Experimental results

composition & method & Curie temperature [°C] \\
\hline
Nd2Fe5Co2B3 (polycrystal, nominal composition, crystallized ribbon, approximate) & experiment & 430 \\
Ni (Fm-3m, fcc) & experiment & 355 \\
BaZnFe17O27 (W-type hexagonal ferrite) & experiment & 430 \\
NiFe2O4 (ceramic, inverse spinel, typical guide value) & experiment & 580 \\
NiFe1.5Al0.5O4 (slowly cooled from 1400 C) & experiment & 385 \\
CrO2 (P42/mnm, rutile) & experiment & 119 \\
Co0.9017Ti0.0983 (α) & experiment & 842 \\
Ni0.8Zn0.2Fe2O4 (ceramic) & experiment & 400 \\